Ti (film, ion-beam sputtered (001)-oriented film) by measurement -> unit cell c = 4.72 Å
K3MnF6 (powder, tetragonal supercell, Z = 32) by measurement -> unit cell a = 17.5 Å, c = 16.6 Å
CdGeAs2 (tetragonal) by measurement -> unit cell a = 5.943 Å, c = 11.217 Å
V3Si (cubic, undeformed, 24.6 at% Si, 293 K) by measurement -> unit cell a = 4.726 Å
Bi3Ti1.5W0.5O9 (I4/mmm, powder, paraelectric tetragonal Aurivillius, 1023 K) by measurement -> unit cell a = 3.85 Å, c = 25.093 Å
MnAl6 (orthorhombic) by measurement -> unit cell a = 7.551 Å, b = 6.499 Å, c = 8.872 Å
C (Fd-3m, diamond, boron-doped, about 1-1.5% B, with vacancies, approximate, 293 K) by measurement -> unit cell a = 3.57 Å
PdFe3N (perovskite-like, M on 1a corner site) by measurement -> unit cell a = 3.866 Å
Np3Te4 (I-43d, Th3P4 type) by measurement -> unit cell a = 9.4 Å
Nb3Ge (Pm-3n, β-W, arc-melted, annealed) by measurement -> unit cell a = 5.174 Å
PbGa2S4 (orthorhombic) by measurement -> unit cell b = 20.51 Å
Mg2La (Fd-3m, Cu2Mg type) by measurement -> unit cell a = 8.801 Å
HfO2 (cubic) by measurement -> unit cell a = 5.125 Å
TaSi2 (hexagonal) by measurement -> unit cell a = 4.783 Å, c = 6.565 Å
BPO4 (I-4, high-cristobalite type) by measurement -> unit cell c = 6.633 Å
FeAl6(PO4)4(OH)8(H2O)4 (aheylite) by measurement -> unit cell a = 7.4 Å, b = 9.896 Å, c = 7.627 Å
USb2 (P4/nmm, anti-Cu2Sb type) by measurement -> unit cell a = 4.27 Å, c = 8.748 Å
Ca2Al2SiO7 (P-421m, gehlenite) by measurement -> unit cell a = 7.69 Å, c = 5.07 Å
HgS (F-43m, zincblende) by measurement -> unit cell a = 5.815 Å
YSi (TlI type, Amma setting) by measurement -> unit cell a = 3.82 Å, b = 4.25 Å, c = 10.52 Å
BiVO4 (tetragonal zircon-type) by measurement -> unit cell a = 7.303 Å
K2ReBr6 (face-centred cubic) by measurement -> unit cell a = 10.38 Å
GdOs4P12 (Im-3, filled skutterudite) by measurement -> unit cell a = 8.066 Å
Si3N4 (α) by measurement -> unit cell a = 7.75 Å, c = 5.62 Å
Cd6Yb (Im-3, 1/1 approximant, Tsai-type) by measurement -> unit cell a = 15.661 Å
SrNi0.33Nb0.67O3 (perovskite, cubic or pseudocubic cell) by measurement -> unit cell a = 3.99 Å
ReO2 (monoclinic, MoO2 type) by measurement -> unit cell a = 5.562 Å, b = 4.838 Å, c = 5.561 Å
Na6Si2Se8 (monoclinic) by measurement -> unit cell a = 7.271 Å, b = 17.007 Å, c = 13.783 Å
KMg3(AlSi3O10)(OH)2 (phlogopite) by measurement -> unit cell a = 5.33 Å, b = 9.23 Å, c = 10.3 Å
Pb3(CO3)2(OH)2 (hydrocerussite) by measurement -> unit cell a = 5.24 Å, c = 23.74 Å
LiVPO4F (tavorite) by measurement -> unit cell a = 5.173 Å, b = 5.309 Å, c = 7.25 Å
Cu (fcc) by measurement -> unit cell a = 3.615 Å